- CuO (298 K): heat capacity (measured) 44.95 J/(mol K)
- Ba (293 K): heat capacity (measured) 28.04 J/(mol K)
- Mg (298.15 K): heat capacity (measured) 24.95 J/(mol K)
- Cr (mean over 0-100 C, 273 to 373 K): heat capacity (measured) 22.9 J/(mol K)
- Ni (273 K): heat capacity (measured) 25.31 J/(mol K)
- C (Fd-3m, diamond, 298 K): heat capacity (measured) 6.03 J/(mol K)
- NH4HSO4 (298.15 K): heat capacity (measured) 135.5 J/(mol K)
- NiO: heat capacity (measured) 44 J/(mol K)
- HfC (zone-refined, 295.35 K): heat capacity (measured) 37.28 J/(mol K)
- Al: heat capacity (measured) 24.19 J/(mol K)
- CdI2 (298 K): heat capacity (measured) 80 J/(mol K)
- S (monoclinic β): heat capacity (measured) 23 J/(mol K)
- KCl: heat capacity (measured) 51.7 J/(mol K)
- V2O5 (298.15 K): heat capacity (measured) 127.8 J/(mol K)
- Os (293 to 371 K): heat capacity (measured) 24.8 J/(mol K)
- Fe2SiO4 (Pnma, fayalite, from refitted calorimetric data, 298 K): heat capacity (measured) 131.6 J/(mol K)